Measured properties

As measured, C (Fd-3m, diamond, approximate value) is found to have a Vickers hardness of 100 GPa.

SiO2 (amorphous, fused silica) was studied experimentally, and its Vickers hardness equals 8 GPa.

As measured, TiC0.59 (ceramic, microhardness, annealed, ordered, grain size doubled) is found to have a Vickers hardness of 18.2 GPa.

As measured, ZnSe (298 K) is found to have a Vickers hardness of 0.8 GPa.